{"formula": "BaTiO3 (at 670 nm, tetragonal (4mm), along c)", "source": "measured", "refractive index": 2.36}
{"formula": "Ba2NaNb5O15 (at 633 nm, along c)", "source": "measured", "refractive index": 2.221}
{"formula": "K0.45Ba0.55Al1.55Si2.45O8 (at 589 nm, hyalophane, natural mineral, Cn55, least principal value)", "source": "measured", "refractive index": 1.565}
{"formula": "CdGeP2 (I-42d, at 10600 nm, chalcopyrite)", "source": "measured", "refractive index": 3.15}
{"formula": "Al2O3 (R-3c, at 2330 nm, sapphire)", "source": "measured", "refractive index": 1.73}
{"formula": "SiO2 (amorphous, at 7936.5 nm, vitreous silica)", "source": "measured", "refractive index": 0.38}
{"formula": "CaSO4 (Cmcm, at 686.7 nm, anhydrite, greatest principal value)", "source": "measured", "refractive index": 1.6103}
{"formula": "BeO (P63mc, at 589 nm, wurtzite, along c)", "source": "measured", "refractive index": 1.732}